Measured properties

TiO2 (brookite) | measured | unit cell a = 5.456 Å, b = 9.182 Å, c = 5.143 Å
Li2MnSiO4 (Pmnb) | measured | unit cell a = 6.313 Å, b = 10.766 Å, c = 5.012 Å
Eu3Al2As4 (monoclinic, 200 K) | measured | unit cell a = 13.404 Å, b = 10.393 Å, c = 6.75 Å
Cu3Au (Pm-3m, L1_2, ordered) | measured | unit cell a = 3.747 Å